Measured properties

formula, source, hole mobility [cm²/(V s)]
"Te (1.6e+14 carriers per cm³, p-type, Hall, 77 K)", experimental, 2700
"BN (F-43m, film, cubic, Be-implanted, rapid thermal annealed)", experimental, 3
"ZnSiAs2 (I-42d, chalcopyrite)", experimental, 140
"InAs (approximate, 298 K)", experimental, 200
"GaSb (highest value obtained, drift, 300 K)", experimental, 680
GaAs (cubic), experimental, 450
"SiC (1e+15 carriers per cm³, approximate, p-type, colourless sublimation-grown hexagonal platelets)", experimental, 50
CuSbSe2, experimental, 5
"CuGaS2 (film, 1.5e+12 carriers per cm³, chalcopyrite, p-type, Hall)", experimental, 78.11
"Hg0.66Cd0.34Te (film, 3.6e+15 carriers per cm³, p-type as-grown MBE layer, (111)B orientation, Hall, 77 K)", experimental, 800
"CdS (wurtzite, zincblende, high purity, 300 K)", experimental, 15
"PbTe (2.1e+19 carriers per cm³, p-type, Au-doped 1.9e-2 at.%, Hall, 77 K)", experimental, 1600
"ZnO (film, 1.3e+17 carriers per cm³, p-type, P-doped, PLD on c-plane sapphire)", experimental, 1
CsSb (P212121), experimental, 100
InAs (300 K), experimental, 500
"PtSb2 (p-type, Hall coefficient 2.19 cm3/C, Hall, 77 K)", experimental, 1770